Measured properties

In the laboratory, TiC (cubic, 298 K) shows a unit cell of a = 4.327 Å.

In the laboratory, Ag2SO3 shows a unit cell of a = 4.651 Å, b = 7.891 Å, c = 11.173 Å.

According to lab measurements, Nb (Im-3m, bcc) has a unit cell of a = 3.296 Å.

According to lab measurements, YFe11TiN0.8 (I4/mmm, ThMn12 type) has a unit cell of a = 8.58 Å.

In the laboratory, Ba(Ni0.5W0.5)O3 ((NH4)3FeF6 type) shows a unit cell of a = 8.066 Å.

In the laboratory, LiAlSi2N4 (powder, orthorhombic, wurtzite-type superstructure) shows a unit cell of a = 9.26 Å, b = 5.333 Å, c = 4.869 Å.

According to lab measurements, Al2SiO5 (kyanite) has a unit cell of a = 7.09 Å, c = 5.56 Å.

In the laboratory, Ca2SnS4 (orthorhombic) shows a unit cell of b = 8.18 Å.